Reported measurements

Q: What unit cell has been measured for Br (A11, 123 K)?
A: a = 6.68 Å, b = 4.49 Å, c = 8.74 Å.

Q: What unit cell has been measured for Gd2O3?
A: a = 10.81 Å.

Task: give the experimental result for Pb3Sb2S6 (orthorhombic).
Answer: unit cell a = 11.36 Å

Task: give the experimental result for Ba(Sc0.5Sb0.5)O3 (Fm-3m, (NH4)3FeF6 type ordered perovskite).
Answer: unit cell a = 8.2 Å

Task: give the experimental result for Cu2Mg (Fd-3m, C15 (Cu2Mg type)).
Answer: unit cell a = 7.03 Å

Q: What unit cell has been measured for AlPO4(H2O)2 (variscite, orthorhombic, axis setting with b shortest)?
A: c = 9.63 Å.

Task: give the experimental result for PbTm2S4 (orthorhombic, CaFe2O4 type).
Answer: unit cell a = 11.83 Å, b = 14.1 Å, c = 3.98 Å

Task: give the experimental result for Mg(NH3)6I2 (K2PtCl6 type).
Answer: unit cell a = 10.98 Å

Task: give the experimental result for Ca10(SiO4)3(SO4)3Cl2 (chlorellestadite, hexagonal).
Answer: unit cell a = 9.67 Å

Task: give the experimental result for AlSb (F-43m, zinc blende).
Answer: unit cell a = 6.15 Å

Q: What unit cell has been measured for Ti2PbC (P63/mmc, M2AX (211 MAX phase))?
A: a = 3.2 Å, c = 13.81 Å.

Q: What unit cell has been measured for K2V2P8O24 (Ga2K2P8O24 type)?
A: a = 5.22 Å, b = 12.28 Å, c = 16.87 Å.